Experimental results

composition	effective paramagnetic moment (measured) [μB]
KCuF3 (perovskite, for Cu)	2
CuCl2 (for Cu, 155 to 670 K)	1.92
PrNi2B2C (for Pr, along c)	2.38
NaGdO2 (for Gd)	7.7
NdCu4Ag (F-43m, polycrystal, AuBe5 type, for Nd)	3.39
Mn2O3 (for Mn)	5.21
CaLa0.3Pr0.7BaCu3O7 (polycrystal, tetragonal, Curie-Weiss fit with temperature-independent term, for Pr)	3.07
LiNi0.4Mn0.4Co0.2O2 (R-3m, powder, alpha-NaFeO2 type, average per transition metal atom (Ni, Mn, Co), fit above 150 K)	2.61
YbPdBi (F-43m, MgAgAs type, for Yb)	4.04
GdAu2In (Fm-3m, L2_1 (Heusler), for Gd)	8
CaPrBaCu3O7 (polycrystal, tetragonal, Curie-Weiss fit with temperature-independent term, for Pr)	3.4
MoCl4 (β, first of two preparations, for Mo)	2.31
Tm (metal, for Tm)	7.6
La2Cu0.75Ni0.25O4 (Curie-Weiss fit at high temperatures, for Ni)	3
U3O8 (average over all U atoms, for U)	1.39
GdAl2 (Fd-3m, C15, for Gd)	7.96
ErP (Fm-3m, for Er)	9.3
PrNi2B2C (average over directions, for Pr, 100 to 300 K)	3.76
EuFe4P12 (Im-3, filled skutterudite, per formula unit, voids possibly incompletely filled, for Eu)	6.2
Fe0.3NbS2 (for Fe)	6.3
(NH4)3FeF6 (high spin, for Fe)	5.98
PuSb2 (Cmce, LaSb2 type, for Pu)	0.75
Ce0.8Nd0.2Al2 (average over both rare earths)	2.74
Pr (hexagonal, for Pr)	3.56